Laboratory data

Q: What Curie temperature has been measured for Ba2Co2Fe12O22 (Y-type hexagonal ferrite)?
A: 613 K.

Q: What Curie temperature has been measured for La0.7Ca0.15Sr0.15Mn0.9Ga0.1O3 (R-3c, ceramic, at 0.05 T)?
A: 244.5 K.